compound, source, band gap [eV]
"ZnS (cubic, direct, absorption, 300 K)", lab-measured, 3.56
Zn0.67Mg0.33O (film), lab-measured, 3.87